formula	thermal conductivity (experimental) [W/(m K)]
NaOH (smoothed by polynomial fit, 592 K)	0.92
Re (approximate value, 298 to 500 K)	46
Ni (approximate, 298 K)	91
Cu (film, plating)	384
Cu (commercial oxygen-free copper, 423 K)	386
SiC (ceramic, alpha, sintered, >98 wt% SiC, bulk density 3.14-3.18 g/cm3, 473 K)	66.9
Ag	452
SiC (F-43m, film, β, CVD coating, 1473 K)	20
C (Fd-3m, diamond, approximate, synthetic type Ib, spontaneous crystallization, limited by structural imperfection, 300 K)	900
ZrO2 (at theoretical density, 873 K)	2.1
Fe (973 K)	33.77
SiC (ceramic, α, sintered, 298 K)	90.4
CaYAlO4 (Nd-doped, along a, 298 K)	3.7
Al (interpolated between 273.2 and 373.2 K, 300 K)	238
Mg (P63/mmc, hcp, 293 to 373 K)	155
Ta (1800 K)	63
Fe3O4 (polycrystal, magnetite, 298 K)	5.3
SnSe (Pnma, lattice part, near-stoichiometric crystal, 298 K)	1.8
CoSb3 (Im-3, 4.4e+18 carriers per cm³, skutterudite, total, 298 K)	11.8
Bi2S2.91Cl0.09 (Pnma, polycrystal, orthorhombic Bi2S3 type, lattice part, over 90% dense, textured, perpendicular to pressing direction, 673 K)	0.366
Be (573 K)	117.7
BN (ceramic, hexagonal, hot-pressed, 97% BN, perpendicular to molding pressure, 589 K)	36.4
BeO (hexagonal, 300 K)	350
HfN (Fm-3m, rock salt)	21.6
GeTe (rhombohedral, total, p-type with high carrier concentration, 300 K)	8
C (graphene, 2 layers thick, in the basal plane)	2800
BeO (ceramic, 99.5% pure substrate, density 2.88 g/cm3, 298 K)	250
Au (600 K)	304
Al2O3 (ceramic, 99.5% pure, 3.89 g/cm3, 293 K)	34.7
Cu0.565Mn0.435 (332 K)	13
BeO (density 3010 kg/m3, fully dense, 373 K)	220
Ti (polycrystal, commercially pure, ASTM grade 2, max 0.25 wt% O, 298 K)	21.8